Measured properties

SiO2 (RUB-3 (RTH), porosil framework, may contain organic template) by measurement -> unit cell a = 14 Å, b = 13.7 Å, c = 7.4 Å
MnAs (MnP type (B31)) by measurement -> unit cell a = 6.38 Å
K2NaCrF6 (Fm-3m, elpasolite) by measurement -> unit cell a = 8.266 Å
BaThF6 (P-3c1, LaF3 type) by measurement -> unit cell a = 7.419 Å, c = 7.516 Å
(SnSe)2.3VSe2 (film, SnSe sublattice of misfit layer compound) by measurement -> unit cell a = 5.998 Å
Ce5.3Co3Pu1.7 (cubic cell, approximate composition, Ce-rich limit) by measurement -> unit cell a = 13.49 Å
CuFeO2 (powder, delafossite, electric kiln fired) by measurement -> unit cell c = 17.109 Å
Ge2SbInTe5 (trigonal) by measurement -> unit cell a = 4.202 Å, c = 17.208 Å
La(OH)MoO4 (monoclinic, anhydrous) by measurement -> unit cell a = 5.39 Å, b = 12.78 Å, c = 6.9 Å
Ba2MnMoO6 (Fm-3m, rock-salt-ordered double perovskite) by measurement -> unit cell a = 8.182 Å
BaTi0.94Ge0.06O3 (P4mm, ceramic, tetragonal perovskite) by measurement -> unit cell a = 3.994 Å, c = 4.032 Å
Co(BF4)2(H2O)6 (hexagonal) by measurement -> unit cell a = 15.33 Å, c = 5.22 Å
AgGaS2 (I-42d, chalcopyrite, 298 K) by measurement -> unit cell a = 5.755 Å, c = 10.28 Å
Ni(NH3)6Cl2 (K2PtCl6 type) by measurement -> unit cell a = 10.06 Å
Fe (Fm-3m, γ, fcc, high-temperature phase, stable 912-1400 C) by measurement -> unit cell a = 3.647 Å
MnSO4(H2O) (szmikite, synthetic) by measurement -> unit cell a = 7.758 Å, b = 7.612 Å, c = 7.126 Å
Ni(NH3)6(SO3F)2 (J1_1 (K2PtCl6 type)) by measurement -> unit cell a = 11.48 Å
Ga2Se3 (cubic) by measurement -> unit cell a = 5.429 Å
SO3 (polymeric (SO3)n) by measurement -> unit cell a = 9.27 Å, b = 4.06 Å, c = 6.2 Å
Ta4AlC3 (P63/mmc, α) by measurement -> unit cell a = 3.1 Å, c = 24.1 Å
GdC2 (I4/mmm, tetragonal, larger face-centred tetragonal cell) by measurement -> unit cell a = 5.25 Å, c = 6.27 Å
Ga2Se3 (α, orthorhombic) by measurement -> unit cell a = 7.76 Å, b = 11.64 Å, c = 10.822 Å
SnV3 (Pm-3n, A15) by measurement -> unit cell a = 4.94 Å
HgGa2S4 (chalcopyrite type) by measurement -> unit cell c = 10.239 Å